Laboratory data

According to lab measurements, Th0.6U0.4Co2Ge2 (I4/mmm, polycrystal, ThCr2Si2 type, Co moments order, below antiferromagnetic ordering of U moments) has a Curie temperature of 80 K.

According to lab measurements, La0.65Ca0.35MnO3 (perovskite) has a Curie temperature of 250 K.

According to lab measurements, CrS1.17 has a Curie temperature of 310 K.

In the laboratory, La(Ni0.9Al0.1)13 shows a Curie temperature of 13 K.